{"formula": "ThO2 (Fm-3m, fluorite, listed only as modulus)", "source": "lab-measured", "Young's modulus [GPa]": 241}
{"formula": "Ni", "source": "lab-measured", "Young's modulus [GPa]": 219.2}
{"formula": "Al2O3 (ceramic, 99.5% alumina, about 200 C, 473 K)", "source": "lab-measured", "Young's modulus [GPa]": 400}
{"formula": "SiC (approximate value)", "source": "lab-measured", "Young's modulus [GPa]": 450}
{"formula": "AlAs (along [001], 300 K)", "source": "lab-measured", "Young's modulus [GPa]": 82.2}
{"formula": "Al (fiber or wire)", "source": "lab-measured", "Young's modulus [GPa]": 73.1}
{"formula": "Au (Fm-3m, fcc)", "source": "lab-measured", "Young's modulus [GPa]": 85}
{"formula": "Ta (1273 K)", "source": "lab-measured", "Young's modulus [GPa]": 151}
{"formula": "W0.752Re0.248 (polycrystal, bcc, as wrought, 293 K)", "source": "lab-measured", "Young's modulus [GPa]": 430}
{"formula": "Ni (polycrystal, commercial purity, 99.4% Ni)", "source": "lab-measured", "Young's modulus [GPa]": 207}
{"formula": "Zn (hcp, maximum over directions, along 70.2 deg from c)", "source": "lab-measured", "Young's modulus [GPa]": 126.3}
{"formula": "TiAl (P4/mmm, polycrystal, L1_0 (gamma), single-phase, composition off-stoichiometric, as extruded, 298 K)", "source": "lab-measured", "Young's modulus [GPa]": 176.9}